PuGa3
Forbidden gap: 0 eV

RbPb2Nb3O10
Forbidden gap: 2.6 eV